Values from experiment

According to lab measurements, KBr has a melting point of 727 °C.
In the laboratory, Mg2Al4Si5O18 (cordierite) shows a melting point of 1465 °C.
In the laboratory, Al2O3 (R-3c, corundum) shows a melting point of 2040 °C.
According to lab measurements, LuAlO3 (orthorhombic perovskite, incongruent) has a melting point of 1900 °C.
According to lab measurements, CaSiO3 (α) has a melting point of 1545 °C.
According to lab measurements, AsS has a melting point of 308.5 °C.
In the laboratory, Sb (alpha (grey), rhombohedral) shows a melting point of 630.5 °C.
In the laboratory, Se (metallic) shows a melting point of 217 °C.
In the laboratory, Ho (P63/mmc, hcp) shows a melting point of 1470 °C.
According to lab measurements, CaHCl (P4/nmm, PbFCl type) has a melting point of 700 °C.
In the laboratory, MgSO4(H2O)7 shows a melting point of 48 °C.
According to lab measurements, Cu (commercial purity) has a melting point of 1084 °C.
According to lab measurements, (NH4)2O (solid) has a melting point of -78 °C.
According to lab measurements, Tl3PbCl5 has a melting point of 395 °C.
In the laboratory, Nb (Im-3m, bcc) shows a melting point of 2500 °C.
In the laboratory, NbC (Fm-3m, B1 (NaCl), MC_x) shows a melting point of 3600 °C.
In the laboratory, AlCl3 (volatile, sublimes) shows a melting point of 190 °C.
According to lab measurements, TmI2 (CaI2 type) has a melting point of 756 °C.
According to lab measurements, Nd2S3 (I-43d, γ, Th3P4-defect structure) has a melting point of 1860 °C.
According to lab measurements, TaN (ε, hexagonal) has a melting point of 3093 °C.
According to lab measurements, Sb3OCl13 has a melting point of 85 °C.
In the laboratory, ZnSnP2 (F-43m, sphalerite) shows a melting point of 927 °C.
In the laboratory, MnTiO3 (R-3, pyrophanite) shows a melting point of 1404 °C.
In the laboratory, Mn(ClO4)2(H2O)4 shows a melting point of 153 °C.
In the laboratory, Rh shows a melting point of 1996 °C.
According to lab measurements, SiO2 (tridymite) has a melting point of 1670 °C.
In the laboratory, NaOCN shows a melting point of 550 °C.
According to lab measurements, Ta2O5 has a melting point of 1890 °C.
In the laboratory, CdI2 (α, hexagonal) shows a melting point of 387 °C.
In the laboratory, GdAl (incongruent (peritectic decomposition)) shows a melting point of 1075 °C.
According to lab measurements, KHSO4 (melt decomposes) has a melting point of 210 °C.
In the laboratory, BaZnSnSe4 (orthorhombic, congruent) shows a melting point of 762 °C.